composition	optical gap (measured) [eV]
TiO2 (film, Tauc-Lorentz gap, semi-amorphous, as deposited at room temperature, spectroscopic ellipsometry, 298 K)	3.31